Reported measurements

Experiments find that AlN (heterojunction listed as AlN/InN; depends on growth order, with InN) has a size of the valence band offset of 1.32 eV.
Experiment gives GaN (heterojunction listed as GaN/InN; depends on growth order, with InN) a size of the valence band offset of 0.59 eV.
Experiment gives ZrO2 (with Ge) a size of the valence band offset of 3.36 eV.
Experiments find that GaAs ((111) face, As-face (1x1) GaAs substrate, 13 A epitaxial Ge, with Ge) has a size of the valence band offset of 0.66 eV.
Experiment gives Si (with HfO2, Si's edge is higher) a size of the valence band offset of 2.5 eV.
Experiment gives CdSe (with Ge, Ge's edge is higher) a size of the valence band offset of 1.33 eV.
Experiments find that LaLuO3 (amorphous, film, with Si, Si's edge is higher) has a size of the valence band offset of 2.1 eV.
Experiment gives Zn0.94Ge0.94Ga0.12N2 (film, with GaN) a size of the valence band offset of 1.29 eV.
Experiment gives Ge (film, (110) face, Ge on GaAs (110) (1x1), 17 A Ge, with GaAs, Ge's edge is higher) a size of the valence band offset of 0.56 eV.
Experiment gives InN (film, InN grown on GaN, c-plane sapphire, with GaN, InN's edge is higher) a size of the valence band offset of 0.93 eV.
Experiments find that GaN (film, wurtzite, after rough correction for strain-induced piezoelectric fields, with AlN, GaN's edge is higher) has a size of the valence band offset of 0.7 eV.
Experiments find that CuInSe2 (with CdS) has a size of the valence band offset of 1.06 eV.
Experiment gives InAs (broken-gap lineup; from measured gap break plus InAs gap, with GaSb, GaSb's edge is higher) a size of the valence band offset of 0.51 eV.
Experiments find that Si (with GaP, Si's edge is higher) has a size of the valence band offset of 0.8 eV.
Experiment gives GaN (on 6H-SiC, type-II, with SiC) a size of the valence band offset of 1.02 eV.
Experiments find that GaSb (inferred from common Al2O3 conduction band reference, not a direct heterojunction, with GaAs, GaSb's edge is higher) has a size of the valence band offset of 0.4 eV.
Experiments find that Ge ((001) face, Ge grown on GaAs(001), with GaAs) has a size of the valence band offset of 0.54 eV.
Experiment gives Cu2O (with Al2O3, Cu2O's edge is higher) a size of the valence band offset of 2.6 eV.
Experiments find that ZrO2 (film, with Ge, Ge's edge is higher) has a size of the valence band offset of 3.36 eV.
Experiment gives Al0.48In0.52As (lattice-matched heterostructure, with Ga0.47In0.53As, Ga0.47In0.53As's edge is higher) a size of the valence band offset of 0.206 eV.
Experiments find that Sn (α, approximate, (110) and (100) CdTe substrates, with CdTe) has a size of the valence band offset of 1.1 eV.
Experiment gives SiO2 (amorphous, film, (111) face, thermal oxide 1.8-3.7 nm on H-terminated Si(111), corrected for charging, with Si, Si's edge is higher) a size of the valence band offset of 4.36 eV.
Experiments find that InP ((110) face, amorphous Si overlayer, with Si) has a size of the valence band offset of 0.57 eV.
Experiment gives CdTe ((111) face, alpha-Sn on CdTe(111), with Sn, Sn's edge is higher) a size of the valence band offset of 1.1 eV.
Experiment gives (Al0.2Ga0.8)2O3 (film, ALD Al2O3 on PLD film, type I, with Al2O3, (Al0.2Ga0.8)2O3's edge is higher) a size of the valence band offset of 0.23 eV.
Experiments find that GaN (cubic, with GaAs, GaAs's edge is higher) has a size of the valence band offset of 1.84 eV.
Experiment gives InN (P63mc, wurtzite, nonpolar sidewall of thick nanorod heterostructure, polarisation-free, with GaN, InN's edge is higher) a size of the valence band offset of 0.8 eV.
Experiments find that (Al0.14Ga0.86)2O3 (β, with CuI) has a size of the valence band offset of 0.05 eV.
Experiments find that GaAs (with Ge, Ge's edge is higher, 300 K) has a size of the valence band offset of 0.49 eV.
Experiments find that CuInSe2 (with ZnSe) has a size of the valence band offset of 0.5 eV.
Experiment gives Si ((001) face, with SrTiO3) a size of the valence band offset of 2.12 eV.
Experiments find that ZnSe (Ge overlayer on cleaved ZnSe, with Ge, Ge's edge is higher) has a size of the valence band offset of 1.44 eV.